Laboratory data

According to lab measurements, BaTiO3 (ceramic, poled ceramic, poling along axis 3) has a piezoelectric coefficient e31 of -4.35 C/m².
According to lab measurements, PbTiO3 has a piezoelectric coefficient e31 of 2.9 C/m².
According to lab measurements, Pb(Zr0.48Ti0.52)O3 (film, effective thin-film e31,f; on MgO) has a piezoelectric coefficient e31 of -3.98 C/m².
In the laboratory, (Pb0.94Sr0.06)(Ti0.47Zr0.53)O3 (ceramic, poled) shows a piezoelectric coefficient e31 of -5.2 C/m².